Reported measurements

Experiment gives HfC (face-centered cubic, theoretical density) a density of 12.67 g/cm³.
Experiment gives LaGa0.68Sn0.31Sb2 (LaSn0.75Sb2 type) a density of 6.957 g/cm³.
Experiments find that LaB6 (cubic) has a density of 4.7 g/cm³.
Experiments find that Pb6(BO3)2(CrO4)O2 (Pnma, calculated from X-ray cell) has a density of 7.391 g/cm³.